[lab-measured] SiO2 (α-quartz, 298 K): piezoelectric coefficient d11 = 2.3 pC/N
[lab-measured] SiO2 (quartz, 298 K): piezoelectric coefficient d11 = 2.3 pC/N
[lab-measured] SiO2 (P3221, quartz): piezoelectric coefficient d11 = 2.3 pC/N